compound	resistivity (lab-measured) [μΩ cm]
Zn (along a, 293 K)	5.89
Al69.7Ni20.3Co10 (decagonal quasicrystal, along c, 298 K)	40
Dy (293 K)	97
Cu (ideal pure strain-free limit, residual resistivity subtracted, 273 K)	1.56
Cu0.030Au0.970 (273 K)	3.4
Sc (polycrystal, 1473.2 K)	198
Mn (α, well annealed, at least 99.99% pure, 700 K)	153.6
UN (295 K)	183
Ni3P (293 K)	48.5
Mg (P63/mmc, hcp)	4.7
Co85Zr5Nb10 (amorphous, film, approximate value)	150
Mg (293 K)	4.4611